Measured properties

compound, source, saturation moment per atom [μB]
"CuFe2O4 (spinel, slow cooled)", measured, 0.19
Co2FeAl (at 4.2 or 5 K), measured, 1.4
"Co (hcp, 4.2 K)", measured, 1.7